Reported measurements

Experiments find that Ni0.514Co0.486 (for Ni, 974 to 1092 K) has a diffusion prefactor D0 of 0.36 cm²/s.

Experiments find that Fe (interstitial, below 0.05% B, for B, 312 to 352 K) has a diffusion prefactor D0 of 1e-05 cm²/s.

Experiments find that PbSe (Fm-3m, rock-salt, for Se, 923 to 1123 K) has a diffusion prefactor D0 of 2.1e-05 cm²/s.

Experiment gives Ni0.738Co0.262 (60Co tracer, for Co, 853 to 1253 K) a diffusion prefactor D0 of 0.09 cm²/s.

Experiments find that Nb2C (for C, 1973 to 2473 K) has a diffusion prefactor D0 of 0.0023 cm²/s.

Experiment gives Si (doubly negative vacancy component, for P) a diffusion prefactor D0 of 44.2 cm²/s.

Experiments find that Tl (hcp, for Tl, in the basal plane) has a diffusion prefactor D0 of 0.4 cm²/s.

Experiments find that Ni (for Ni, 1173 to 1473 K) has a diffusion prefactor D0 of 2.59 cm²/s.